Experimental results

CuInS2 (film, chalcopyrite, direct, sulfurised at 450 C, slightly In-rich, UV-vis Tauc plot, 298 K) | measured | optical gap 1.48 eV
CuSbS2 (film) | measured | optical gap 1.5 eV
Ga0.89N0.66O0.34 (P63mc, powder, wurtzite, approximate absorption edge, gallium-deficient oxynitride without Zn, diffuse reflectance) | measured | optical gap 3.0 eV
As2Se3 (amorphous, absorption energy) | measured | optical gap 1.9 eV
ZnSe (F-43m, film, zincblende, 400 nm thick, nanocrystalline, chemical bath deposited, optical absorption) | measured | optical gap 3.14 eV
B (R-3m, polycrystal, beta-rhombohedral, from half-maximum wavelength) | measured | optical gap 1.56 eV
GaAs (F-43m, zincblende, direct, 0 K) | measured | optical gap 1.53 eV
TiO2 (I41/amd, powder, anatase, undoped commercial powder, diffuse reflectance) | measured | optical gap 3.28 eV
Be0.08Mg0.52Zn0.40O (film) | measured | optical gap 5.11 eV
ZnO (film, direct, sol-gel film about 8 nm thick on glass, Tauc plot) | measured | optical gap 3.25 eV
BaTiO3 (indirect-gap extrapolation of square root of absorption, includes phonon energy, optical transmission, along c, 298 K) | measured | optical gap 3.1 eV
EuTe (Fm-3m, NaCl structure, absorption edge, optical absorption, 300 K) | measured | optical gap 2.0 eV
MoTe2 (monolayer, 1T', mechanically exfoliated, approximate, FTIR absorption) | measured | optical gap 0.06 eV
MnSe (Fm-3m, α, B1) | measured | optical gap 2.5 eV
Ba0.7Sr0.3TiO3 (film, perovskite, direct allowed, [001]-oriented epitaxial film on MgO, 187 nm thick, transmission) | measured | optical gap 3.57 eV
Eu2O3 (optical) | measured | optical gap 4.2 eV
As42Se58 (amorphous, glass; edge at 15% transmission, 0.178 cm thick (absorption about 8 cm-1), optical transmission, 298 K) | measured | optical gap 1.49 eV
Fe2O3 (film, α (hematite), approximate, PEALD film, Tauc analysis) | measured | optical gap 2.09 eV
PbZr0.53Ti0.47O3 (film) | measured | optical gap 3.39 eV
InSb (approximate value, 298 K) | measured | optical gap 0.17 eV
MoO3 (film, CVD at 200 C, as deposited, Tauc plot) | measured | optical gap 3.37 eV
B0.89H0.11 (amorphous, film, a-B:H, 11 at% H) | measured | optical gap 1.15 eV
Al2O3 (film, γ, direct edge analysis, VUV optical absorption) | measured | optical gap 7.2 eV
Ti0.95Nb0.05O2 (ceramic, approximate, apparent gap extrapolated from photocurrent response of reduced n-type pressed disc, photoelectrochemical action spectrum) | measured | optical gap 2.7 eV
ZnO (film, 4.7e+20 carriers per cm³, Al-doped 3 wt%, annealed in H2 at 400 C) | measured | optical gap 3.52 eV
LiNbO3 (direct, bulk) | measured | optical gap 4.12 eV
GaAs (amorphous, film, hydrogenated, RF sputtered, 20% hydrogen partial pressure, optical absorption, 298 K) | measured | optical gap 1.41 eV
SbTeI (E perpendicular to c, in the basal plane) | measured | optical gap 1.28 eV
BiOI (powder, plate-like particles with exposed (001) facets, UV-vis diffuse reflectance) | measured | optical gap 1.94 eV
Cs3Bi2Br9 (powder, ball-milled or ground powder, micrometre-sized particles, diffuse reflectance Tauc plot) | measured | optical gap 2.49 eV
Cu4SnS4 (film, film 0.25 um thick, optical absorption) | measured | optical gap 1.47 eV
SnO2 (film, tetragonal, direct, thermally annealed, UV-Vis Tauc plot) | measured | optical gap 3.45 eV